| Material | Forbidden gap (eV) |
|---|---|
| ZrMo2 | 0 |
| Ti0.75Zr0.25 | 0 |